Measured properties

OsF6 (intramolecular bond in molecular crystal, for Os-F) was studied experimentally, and its bond length equals 1.827 Å.
CuCl2(H2O)2 (short in-square bond, for Cu-Cl) was studied experimentally, and its bond length equals 2.275 Å.
ScBO3 (R-3c, calcite type, average, for Sc-O) was studied experimentally, and its bond length equals 2.13 Å.
CdI2 (CdI2 type, for Cd-I) was studied experimentally, and its bond length equals 2.98 Å.
As measured, CoSiO3 (orthopyroxene, mean of six, M1 site, for Co-O) is found to have a bond length of 2.103 Å.
TiO2 (rutile type, the four equal bonds of the octahedron, for Ti-O) was studied experimentally, and its bond length equals 1.949 Å.
As measured, Np (P4/nmm, β, for Np-Np, 586 K) is found to have a bond length of 2.752 Å.
As measured, ErBO3 (C2/c, π, pseudowollastonite type, mean of four bonds, B2 site, for B-O, 293 K) is found to have a bond length of 1.473 Å.
As measured, N3P3Br6 (Pnma, N(2)-P(2), for N-P) is found to have a bond length of 1.575 Å.
As measured, Fe3(SO4)4(H2O)14 (P-1, roemerite, S(2)-O(5), for S-O) is found to have a bond length of 1.497 Å.
K (for K-K) was studied experimentally, and its bond length equals 4.55 Å.
Re (hcp, for Re-Re) was studied experimentally, and its bond length equals 2.74 Å.
Na1.67Mg0.67Al10.33O17 (β″-alumina, Al(2)-O(4), tetrahedral site partly occupied by Mg, for Al-O) was studied experimentally, and its bond length equals 1.856 Å.
As measured, BaNiS2 (P4/nmm, tetragonal, four basal S of square pyramid, for Ni-S) is found to have a bond length of 2.345 Å.
As measured, KNaPt(CN)4(H2O)3 (C2 site, for Pt-C) is found to have a bond length of 2.01 Å.
SrSi2 (I41/amd, α-ThSi2 type, high-pressure high-temperature synthesised form, for Sr-Si) was studied experimentally, and its bond length equals 3.17 Å.
As measured, Li3FeN2 (Ibam, fluorite-derived, mean over 4 neighbours, for Fe-N) is found to have a bond length of 1.96 Å.
Mn (cubic, for Mn-Mn, 298 K) was studied experimentally, and its bond length equals 2.24 Å.
K3WOS3Cl (Pca21, shortest of three W-S distances, for W-S) was studied experimentally, and its bond length equals 2.196 Å.
As measured, CrK(SO4)2(H2O)12 (bond with O...O 2.66 A, angle 170 deg, for O-H) is found to have a bond length of 1.02 Å.
As measured, BaAl4 (I4/mmm, BaAl4 type, Al(2)-Al(2), for Al-Al) is found to have a bond length of 2.68 Å.
As measured, Ag5SbS4 (Cmc21, stephanite, for Sb-S) is found to have a bond length of 2.47 Å.
CaSe (Fm-3m, NaCl type, for Ca-Se) was studied experimentally, and its bond length equals 2.956 Å.
As measured, OsO4 (for Os-O) is found to have a bond length of 1.74 Å.